Measured properties

In the laboratory, LiB3O5 (at 1064 nm, d33, axes XYZ = a,c,b) shows a second-harmonic coefficient of 0.04 pm/V.